compound, source, density [g/cm³]
NaBr (293 K), lab-measured, 3.2